compound & method & unit cell \\
\hline
Fe2O3 (R-3c, hematite) & experiment & a = 5.04 Å, c = 13.76 Å \\
Ca2Al(PO4)2OH (bearthite, monoclinic) & experiment & c = 8.24 Å \\
RbH (cF8) & experiment & a = 6.05 Å \\
K2((NpO2)3B10O16(OH)2(NO3)2) (monoclinic, 100 K) & experiment & a = 6.599 Å, b = 16.026 Å, c = 11.053 Å \\
PuBr3 & experiment & a = 4.1 Å, b = 12.65 Å, c = 9.15 Å \\
TlAg2Au3Sb10S10 (criddleite) & experiment & a = 19.96 Å, b = 8.057 Å, c = 7.809 Å \\
NiBPO4(OH)2 (trigonal) & experiment & a = 7.419 Å, c = 12.59 Å \\
Al10Fe2Ce (orthorhombic) & experiment & a = 8.94 Å, b = 10.22 Å, c = 9.06 Å \\
ThO2 (Fm-3m) & experiment & a = 5.61 Å \\
SiAl5O2N5 (12H) & experiment & a = 3.029 Å, c = 32.91 Å \\
CaZrO3 (distorted perovskite, monoclinic) & experiment & a = 8.022 Å, b = 8.01 Å, c = 8.022 Å \\
KAlO2 (cubic, high-cristobalite related) & experiment & a = 7.69 Å \\
ZnIn2Se4 (I-4, defect chalcopyrite, 298 K) & experiment & a = 5.69 Å, c = 11.4 Å \\
Sn (I41/amd, metallic, A5, phase stable above 13.2 C) & experiment & a = 5.831 Å, c = 3.181 Å \\
Ni2Si (P63/m, hexagonal) & experiment & a = 3.805 Å, c = 4.89 Å \\
Be2(PO4)(OH)(H2O)4 (moraesite) & experiment & a = 8.553 Å, b = 12.319 Å, c = 7.155 Å \\
Fe (Im-3m, bcc, 298 K) & experiment & a = 2.87 Å \\
K2PtCl6 (Fm-3m, K2PtCl6 type) & experiment & a = 9.691 Å \\
KCuO2 (orthorhombic) & experiment & a = 4.37 Å, b = 11.75 Å, c = 5.42 Å \\
Sc2Pb3TeO9 (cubic) & experiment & a = 8.122 Å \\
Nb3B4 (D7_b (Ta3B4 type)) & experiment & b = 14.12 Å, c = 3.143 Å \\
LaO(OH) (monoclinic) & experiment & a = 6.382 Å, b = 3.929 Å, c = 4.417 Å \\
Ni5Cd21 (γ-brass type) & experiment & a = 9.781 Å \\
CaBr2 & experiment & a = 6.584 Å, b = 6.871 Å, c = 4.342 Å \\